According to lab measurements, CuCo2S4 (Fd-3m, spinel) has a unit cell of a = 9.477 Å.
According to lab measurements, TiO (fcc, 298 K) has a unit cell of a = 4.18 Å.
In the laboratory, Al5Re24 (I-43m, α-Mn type (χ phase)) shows a unit cell of a = 9.6 Å.
According to lab measurements, SrCO3 (strontianite) has a unit cell of a = 5.106 Å, b = 8.421 Å, c = 6.031 Å.
In the laboratory, Ca(Cd0.5Re0.5)O3 (orthorhombic perovskite) shows a unit cell of a = 5.64 Å, b = 7.99 Å, c = 5.77 Å.
In the laboratory, Co(ClO3)2(H2O)6 (cubic) shows a unit cell of a = 10.355 Å.
According to lab measurements, Na(UO2)(PO4)(H2O)4 (P4/nmm, sodium autunite) has a unit cell of a = 6.97 Å, c = 8.69 Å.
In the laboratory, GeTe (Fm-3m, NaCl type, Ge-rich side, 733 K) shows a unit cell of a = 6.01 Å.
In the laboratory, Zn(OH)N3 (C6 type (CdI2)) shows a unit cell of a = 3.2 Å, c = 7.4 Å.
In the laboratory, PbFe(OH)(AsO4) (gabrielsonite) shows a unit cell of a = 7.86 Å, b = 8.62 Å, c = 5.98 Å.
In the laboratory, Pb2VO2(SeO3)2Cl (monoclinic) shows a unit cell of a = 8.333 Å, b = 5.317 Å, c = 10.71 Å.
In the laboratory, KClO4 (orthorhombic) shows a unit cell of a = 7.24 Å, b = 8.84 Å, c = 5.65 Å.
In the laboratory, Sn (Fd-3m, α (gray tin, diamond cubic), 298 K) shows a unit cell of a = 6.489 Å.
In the laboratory, Na0.6CrSe2 (Na content approximate) shows a unit cell of a = 3.56 Å.
According to lab measurements, PbIn6Te10 (rhombohedral) has a unit cell of a = 14.961 Å.
In the laboratory, H2(UO2)2(AsO4)2(H2O)8 (P4/nmm, troegerite, synthetic) shows a unit cell of a = 7.16 Å, c = 8.8 Å.
In the laboratory, BeB2 (P6/mmm, hexagonal) shows a unit cell of a = 9.79 Å, c = 9.55 Å.
According to lab measurements, Co2MnSi (Fm-3m, film, L21, sputtered (001) film on GaAs(001), composition within 1.5 at.% of stoichiometric) has a unit cell of a = 5.63 Å.
In the laboratory, FeCr2O4 (Fd-3m, spinel) shows a unit cell of a = 8.36 Å.
In the laboratory, GdMn2 (Fd-3m, C15) shows a unit cell of a = 7.74 Å.
In the laboratory, TiN (cubic, 298 K) shows a unit cell of a = 4.24 Å.
According to lab measurements, K has a unit cell of a = 5.2 Å.
In the laboratory, As2O3 (claudetite II) shows a unit cell of c = 9.11 Å.
According to lab measurements, Ca10(PO4)6(OH)1.9F0.1 (P63/m, apatite) has a unit cell of a = 9.404 Å.
In the laboratory, Cu8SiSe6 (orthorhombic) shows a unit cell of c = 10.228 Å.
According to lab measurements, KYS2 (R-3m, α-NaFeO2 type) has a unit cell of a = 4.022 Å, c = 21.85 Å.
According to lab measurements, Pb6Bi2S9 (heyrovskyite) has a unit cell of a = 13.719 Å, b = 31.39 Å, c = 4.132 Å.
In the laboratory, Lu2Ti2O7 (Fd-3m) shows a unit cell of a = 10.011 Å.
In the laboratory, Ca(Ca0.5Re0.5)O3 (orthorhombic perovskite) shows a unit cell of a = 5.67 Å, b = 8.05 Å, c = 5.78 Å.
According to lab measurements, Ba2Zn2Fe12O22 has a unit cell of c = 43.6 Å.
According to lab measurements, AgGaGe2Se6 has a unit cell of a = 12.497 Å, b = 23.905 Å, c = 7.142 Å.
According to lab measurements, Co0.1Cd0.9Ga2O4 (Fd-3m, spinel) has a unit cell of a = 8.581 Å.